Reported measurements

[experimental] InAs0.2Sb0.8: zone-centre LO phonon = 23.3 meV
[experimental] CuBr (F-43m, zincblende, 4 K): zone-centre LO phonon = 20.7 meV
[experimental] AlP: zone-centre LO phonon = 61.9 meV
[experimental] AlN: zone-centre LO phonon = 112.6 meV
[experimental] InP (heavily doped p-n junction, 4.2 K): zone-centre LO phonon = 45 meV
[experimental] GaN (approximate value): zone-centre LO phonon = 90 meV
[experimental] Ga0.84In0.16Sb (polycrystal, 300 K): zone-centre LO phonon = 28.9 meV
[experimental] AgCl: zone-centre LO phonon = 24 meV
[experimental] Si (p-type, boron doped): zone-centre LO phonon = 64.2 meV
[experimental] Ge (p-type): zone-centre LO phonon = 37 meV
[experimental] AgCl (4.2 K): zone-centre LO phonon = 23 meV
[experimental] InSb (298 K): zone-centre LO phonon = 24 meV
[experimental] GaAs (n-type and p-type, doped): zone-centre LO phonon = 36.3 meV
[experimental] CdTe (polycrystal, Cl-doped, from replica spacing): zone-centre LO phonon = 21.3 meV
[experimental] GaAs (300 K): zone-centre LO phonon = 35 meV
[experimental] Si (300 K): zone-centre LO phonon = 63 meV
[experimental] GaAs: zone-centre LO phonon = 34.9 meV
[experimental] GaAs (film, Ge-doped, low temperature): zone-centre LO phonon = 36.6 meV
[experimental] GaAs (from LO replica of bound-exciton line): zone-centre LO phonon = 36.2 meV
[experimental] InAs (zincblende, 300 K): zone-centre LO phonon = 29.6 meV
[experimental] Ga0.5In0.5Sb (polycrystal, 300 K): zone-centre LO phonon = 27.6 meV
[experimental] GaP (unperturbed LO mode, neutral-donor-doped n-type): zone-centre LO phonon = 50.2 meV
[experimental] GaN (P63mc, wurtzite, E1 (LO perpendicular)): zone-centre LO phonon = 92.5 meV
[experimental] ZnO (film, LO replica spacing, Li-doped, 4.2 K): zone-centre LO phonon = 72 meV
[experimental] Al0.53In0.47As (InAs-like mode): zone-centre LO phonon = 29.4 meV
[experimental] PbTe (rock salt, 4 K): zone-centre LO phonon = 14.1 meV
[experimental] InAs (4 K): zone-centre LO phonon = 30.2 meV
[experimental] Al0.3Ga0.7As (AlAs-like mode): zone-centre LO phonon = 47.4 meV
[experimental] Ga0.27In0.73P0.40As0.60 (F-43m, zincblende, LO1, upper of two LO modes): zone-centre LO phonon = 41 meV
[experimental] AlN (E1): zone-centre LO phonon = 111 meV
[experimental] Ga0.5In0.5As (film, InAs-like mode, 300 K): zone-centre LO phonon = 28.9 meV
[experimental] Si (298 K): zone-centre LO phonon = 64 meV